According to lab measurements, Ag (dilute impurity diffusion, for Zn) has an activation energy of diffusion of 1.81 eV.

According to lab measurements, Ge (for Ge, 1023 to 1156 K) has an activation energy of diffusion of 3.1 eV.

In the laboratory, Si (undoped, vacancy contribution to self-diffusion, for Si) shows an activation energy of diffusion of 4.65 eV.

According to lab measurements, Al2O3 (R-3c, α (sapphire), Mg-doped, for O, 1473 to 1773 K) has an activation energy of diffusion of 6.3 eV.